Values from experiment

Mg1.86Fe0.14SiO4 (olivine, along [101]) was studied experimentally, and its longitudinal speed of sound equals 8.826 km/s. KBr0.385I0.615 (Fm-3m, rock salt, Hill average of single-crystal constants, 300 K) was studied experimentally, and its longitudinal speed of sound equals 2.673 km/s.